Values from experiment

SiC (298 K) by measurement -> density 3.2 g/cm³
BeThN2 (hexagonal) by measurement -> density 9.464 g/cm³
AgGdSe2 (tetragonal, AgYbS2 type) by measurement -> density 7.03 g/cm³
PuO (Fm-3m, NaCl type, preparations of varying purity) by measurement -> density 13.9 g/cm³